## W2C (β, hexagonal)
Measured results
unit cell: a = 2.99 Å, c = 4.71 Å

## VOCl
Measured results
unit cell: a = 3.78 Å, b = 3.3 Å, c = 7.91 Å